Measured properties

composition	saturation magnetostriction (experimental) [10⁻⁶]
Fe70B22Si8 (amorphous, film, as-deposited, rf sputtered on glass)	33
Fe0.80P0.13C0.07 (amorphous, ribbon, average over field and observation directions, at 20 kOe)	31
Fe74Cr6P13C7 (amorphous, melt-quenched ribbon, 298 K)	14
Gd3Fe5O12 (along [111], 298 K)	-3.1